{"formula": "GaN (deep trap associated with Si, not the shallow donor, for Si)", "source": "measured", "defect level below the conduction band [eV]": 0.59}
{"formula": "GaN (for N interstitial)", "source": "measured", "defect level below the conduction band [eV]": 0.89}
{"formula": "InP (deep acceptor, Fe2+ (5E ground state) to conduction band minimum, In site, optical onset, for Fe)", "source": "measured", "defect level below the conduction band [eV]": 0.64}
{"formula": "Si (acceptor (-/0), interstitial, for Ti)", "source": "measured", "defect level below the conduction band [eV]": 0.07}
{"formula": "Ge (double donor, neutral Se0 level, for Se)", "source": "measured", "defect level below the conduction band [eV]": 0.27}
{"formula": "Si (donor, for Mn)", "source": "measured", "defect level below the conduction band [eV]": 0.43}
{"formula": "Si (shallow donor, ground state, for P)", "source": "measured", "defect level below the conduction band [eV]": 0.045}
{"formula": "Si (substitutional, for Pd)", "source": "measured", "defect level below the conduction band [eV]": 0.22}
{"formula": "Si (for TiH complex)", "source": "measured", "defect level below the conduction band [eV]": 0.31}
{"formula": "Si (single acceptor, substitutional Co, for Co)", "source": "measured", "defect level below the conduction band [eV]": 0.4}
{"formula": "SrSi2O2N2 (electron trap, 3+/2+ transition, Sr site, for Dy)", "source": "measured", "defect level below the conduction band [eV]": 1.17}
{"formula": "CdTe (shallow hydrogenic donor, extrapolated to infinite dilution, joint with residual donors, for Cl)", "source": "measured", "defect level below the conduction band [eV]": 0.014}
{"formula": "AlN (donor, activation energy, for Si)", "source": "measured", "defect level below the conduction band [eV]": 0.32}
{"formula": "Ge (double acceptor, A2- state, for Fe)", "source": "measured", "defect level below the conduction band [eV]": 0.27}
{"formula": "GaN (average of reported trap levels, for N interstitial)", "source": "measured", "defect level below the conduction band [eV]": 0.89}
{"formula": "Si (deep acceptor, for Au)", "source": "measured", "defect level below the conduction band [eV]": 0.55}
{"formula": "Ge (Fd-3m, diamond, donor, for P)", "source": "measured", "defect level below the conduction band [eV]": 0.012}
{"formula": "Si (for Os)", "source": "measured", "defect level below the conduction band [eV]": 0.53}
{"formula": "GaP (electron trap, for Zn-O nearest-neighbour complex)", "source": "measured", "defect level below the conduction band [eV]": 0.3}
{"formula": "Si (for Pb)", "source": "measured", "defect level below the conduction band [eV]": 0.17}
{"formula": "Si (ion-implanted at Si-SiO2 interface, for Mn)", "source": "measured", "defect level below the conduction band [eV]": 0.43}
{"formula": "Ge (donor, n-type, after Zr in-diffusion at 650-750 C in hydrogen, for Zr)", "source": "measured", "defect level below the conduction band [eV]": 0.22}
{"formula": "Si (n-type, slowly cooled after Mn diffusion, for Mn cluster)", "source": "measured", "defect level below the conduction band [eV]": 0.21}
{"formula": "Si (acceptor, charge transition -/0, for divacancy)", "source": "measured", "defect level below the conduction band [eV]": 0.42}